Laboratory data

When AlSb (indirect, 300 K) is measured, the band gap is 1.52 eV.